Measured properties

Measurements on NaCl (halite, optical frequencies) yield an electronic permittivity of 2.39. Measurements on GaN yield an electronic permittivity of 5.5. Measurements on CaTiO3 (perovskite, from n squared) yield an electronic permittivity of 5.3. By experiment, one obtains for AlP (cubic) an electronic permittivity of 7.4. By experiment, one obtains for C (diamond, square of refractive index, labelled sodium D line) an electronic permittivity of 5.67. By experiment, one obtains for NaBr an electronic permittivity of 2.64. Measurements on CdS (optical dielectric constant) yield an electronic permittivity of 5.2. Measurements on (C59N)2 (film, azafullerene dimer, approximate, zero-energy limit of energy-loss function) yield an electronic permittivity of 5.6.